According to lab measurements, Mg0.62Al0.24Ca0.03Fe0.05Ti1.88V0.04Si0.02O5 (anosovite, crystals in titania-bearing blast-furnace slag) has a density of 3.81 g/cm³.